Measured properties

formula & method & melting point [°C] \\
\hline
Sr2CdGe2OS6 (tetragonal, congruent) & experiment & 941 \\
MoO3 (Pnma, orthorhombic) & experiment & 795 \\